Experiments find that H2NCN (orthorhombic) has a unit cell of a = 9.03 Å, b = 7.06 Å, c = 6.82 Å.
Experiment gives Co64V15Si12Al9 (I4/mmm, powder, D0_22, 298 K) a unit cell of a = 3.783 Å, c = 6.389 Å.